For SrPt2, the band gap is zero.

SrPt4Ge12 is a metallic conductor, and has no band gap.